Experimental results

In the laboratory, KF shows a melting point of 1132 K.
According to lab measurements, Pt has a melting point of 2044 K.
In the laboratory, GeO2 (crI) shows a melting point of 1388 K.
In the laboratory, HfO2 shows a melting point of 3090 K.
In the laboratory, Fe3Al shows a melting point of 1753 K.
According to lab measurements, Pu (bcc) has a melting point of 913 K.
In the laboratory, Al23O27N5 (ALON) shows a melting point of 2300 K.
In the laboratory, Fe (δ, bcc) shows a melting point of 1809 K.
In the laboratory, UO2 (Fm-3m, CaF2 type) shows a melting point of 3103 K.
According to lab measurements, AgSbTe2 has a melting point of 830 K.
In the laboratory, KAlSiO4 shows a melting point of 2020 K.
According to lab measurements, W (approximate) has a melting point of 3700 K.